Fe2O3 (maghemite, octahedral B site, well crystallized, for Fe, 4 K) by measurement -> hyperfine field 53.1 T
Fe3(PO4)2(H2O)8 (vivianite, Fe(II) site with smaller quadrupole splitting, for Fe, 5 K) by measurement -> hyperfine field 26.8 T
CoFe2O4 (Fd-3m, spinel, B site with 3 Co nearest A neighbours, quenched sample, for Fe, 298 K) by measurement -> hyperfine field 44.5 T
FeOOH (Pnma, goethite, very high crystallinity, for Fe, 298 K) by measurement -> hyperfine field 38.1 T
La0.38Eu0.29Ca0.33MnO3 (transferred field at Eu site, for Eu, 18 K) by measurement -> hyperfine field 3.5 T
Fe5C2 (χ, distribution peak, carbide phase in polished steel surface, for Fe, 298 K) by measurement -> hyperfine field 17 T
Fe2O3 (γ, B site, for Fe, 300 K) by measurement -> hyperfine field 50.3 T
Fe (dilute impurity in iron host, for Cd) by measurement -> hyperfine field 39.2 T
Fe (dilute impurity in iron host, for U) by measurement -> hyperfine field 56 T
FeOOH (powder, goethite (α), component in mixed corrosion products, possibly impure or fine-grained, for Fe, 300 K) by measurement -> hyperfine field 35.8 T
NdNiAl4 (Cmcm, YNiAl4 type, dilute 144Pm impurity, for Pm) by measurement -> hyperfine field 50 T
LuFe2 (Fd-3m, cubic Laves, for Fe, 80 K) by measurement -> hyperfine field 21.5 T
Fe2O3 (R-3c, hematite, hematite component in archaeological furnace lump, possibly impure, for Fe, 298 K) by measurement -> hyperfine field 50.8 T
Fe2O3 (R-3c, hematite, natural sample, slightly Al-substituted, below Morin transition, for Fe, 110 K) by measurement -> hyperfine field 54.7 T
Fe0.72Al0.18Si0.1 (powder, bcc disordered, mean of distribution, mechanically alloyed 12 h, nanocrystalline, for Fe) by measurement -> hyperfine field 24.8 T
Cu0.5Co0.5Fe1.99Gd0.01O4 (powder, spinel, B (octahedral) site, for Fe, 298 K) by measurement -> hyperfine field 50.42 T